Measured properties

| compound | bond length [Å], measured |
|---|---|
| K4(HNPO2)4(H2O)4 (mean over cyclotetraphosphazane ring, for P-N) | 1.673 |
| PbS (Fm-3m, rock salt, for Pb-S, 298 K) | 2.965 |
| WO2Cl2 (for W-Cl) | 2.31 |
| Y0.9Ca0.1Ba2Cu3O6.96 (polycrystal, in-plane Cu(2)-O(2) distance, for Cu-O) | 1.93 |
| Fe (α, cI2, for Fe-Fe, 298 K) | 2.483 |
| LaRu3Si2 (powder, hexagonal LaRu3Si2 type, within the small Ru triangles, for Ru-Ru) | 2.76 |
| Al2SiO5 (Pnma, sillimanite, mean over four-coordinated Al2 site, for Al-O) | 1.764 |
| (NH4)(HSO4)(H2SO4) (mean, unprotonated O, H2SO4 tetrahedra, for S-O) | 1.424 |
| Ca6FeN5 (P63/mcm, for Fe-N) | 1.77 |
| Np(NpO2)2(SeO3)3 (Np(2) neptunyl bond, for Np-O) | 1.896 |
| Y0.9Ca0.1Ba2Cu3O6.72 (polycrystal, in-plane Cu(2)-O(2) distance, for Cu-O) | 1.934 |
| VBr2 (for V-Br) | 2.67 |
| InLiTe2 (I-42d, chalcopyrite, for Li-Te) | 2.725 |
| CoV2O4 (spinel, nearest cation-cation distance, for V-V) | 2.972 |
| BiFeO3 (R3c, rhombohedral, shorter Fe-O bond, for Fe-O, 298 K) | 1.952 |
| TlI (Pm-3m, CsCl structure, for Tl-I) | 3.64 |